Experimental results

As measured, BaTiO3 (thermal level, Fe3+/4+, for Fe) is found to have a defect level above the valence band of 0.9 eV. As measured, Ge (acceptor, for Cu) is found to have a defect level above the valence band of 0.33 eV. Cd0.9Mn0.1Te (acceptor, using assumed donor energies, for P) was studied experimentally, and its defect level above the valence band equals 0.119 eV. As measured, Si (for Re) is found to have a defect level above the valence band of 0.4 eV.